{"formula": "Hg (rhombohedral)", "source": "lab-measured", "cohesive energy [eV per atom]": 0.67}